Values from experiment

## SmPdIn (P-62m, Fe2P type)
Measured results
unit cell: a = 7.676 Å, c = 3.934 Å

## Sc2C (CdCl2 type, 298 K)
Measured results
unit cell: a = 3.337 Å, c = 16.347 Å

## AgBiTe2 (Fm-3m, high-temperature phase, rock salt, 298 K)
Measured results
unit cell: a = 6.155 Å

## Cu3BiS3 (intermediate wittichenite, modulated structure, subcell, 415 K)
Measured results
unit cell: a = 7.66 Å, b = 10.5 Å, c = 6.72 Å

## YBa2(Cu0.98Co0.02)3O7 (polycrystal, orthorhombic 123, oxygen-annealed, nominal oxygen content 7)
Measured results
unit cell: a = 3.858 Å, b = 3.882 Å, c = 11.64 Å

## CeOFeAs (orthorhombic, 30 K)
Measured results
unit cell: a = 5.663 Å, b = 5.633 Å, c = 8.638 Å

## RbDy(WO4)2 (monoclinic)
Measured results
unit cell: a = 8.9 Å, b = 10.25 Å, c = 7.93 Å

## Al(OH)3 (gibbsite (α), triclinic)
Measured results
unit cell: a = 17.33 Å, b = 10.08 Å, c = 9.73 Å